Measured properties

- Au (1477 K): mean surface energy (measured) 1.4 J/m²
- Au (1373 K): mean surface energy (measured) 1.4 J/m²
- Cu (solid-vapor surface): mean surface energy (measured) 1.725 J/m²
- Mo (in vacuum, 1700 K): mean surface energy (measured) 2.2 J/m²
- Fe: mean surface energy (measured) 2.3 J/m²
- Ta (in vacuum, 1773 K): mean surface energy (measured) 2.68 J/m²
- W (solid/vapour, average over faces, 2000 K): mean surface energy (measured) 2.9 J/m²
- Ta (surface tension of solid, 1773 K): mean surface energy (measured) 2.82 J/m²